Values from experiment

NaY(SO4)2 (incongruent) by measurement -> melting point 860 °C
Ca4Al2Fe2O10 (orthorhombic) by measurement -> melting point 1415 °C